Measured properties

LaAs (cubic) | experimental | unit cell a = 6.137 Å
LiIO3 | experimental | unit cell c = 5.171 Å
Ge3N4 (P31c, α) | experimental | unit cell a = 8.202 Å, c = 5.941 Å
Mg1.3Fe1.4Sn0.3O4 (Fd-3m, spinel) | experimental | unit cell a = 8.48 Å
SrCrO3 (Pm-3m, cubic perovskite) | experimental | unit cell a = 3.818 Å
Nb3In (annealed) | experimental | unit cell a = 5.304 Å
Ti4O7 (intermediate triclinic, 140 K) | experimental | unit cell a = 5.59 Å, b = 7.128 Å, c = 12.483 Å
W0.90Cr0.10 (Im-3m, polycrystal, bcc, solid-solution matrix of sintered alloy, composition inferred from lattice constant, 298 K) | experimental | unit cell a = 3.139 Å
YbH2.55 (fcc) | experimental | unit cell a = 5.192 Å
PbMo6S7 (rhombohedral Chevrel phase) | experimental | unit cell a = 9.174 Å, c = 11.431 Å
Cr (bulk) | experimental | unit cell a = 2.88 Å
TiO2 (brookite) | experimental | unit cell a = 5.143 Å, b = 5.456 Å, c = 9.182 Å
Ca5Si6O17(H2O)5 (clinotobermorite MDO1) | experimental | unit cell a = 11.276 Å, b = 7.343 Å, c = 22.642 Å
ThTi2O6 (α) | experimental | unit cell a = 10.808 Å, b = 8.58 Å, c = 5.196 Å
LiGaTiO4 (spinel) | experimental | unit cell a = 8.28 Å
InFeZn9O12 (R-3m, (1,9)-type) | experimental | unit cell a = 3.274 Å, c = 88.41 Å